compound, source, resistivity [μΩ cm]
"TiSi2 (film, metal on poly-Si reaction, annealed at ≤1000 C)", experimental, 13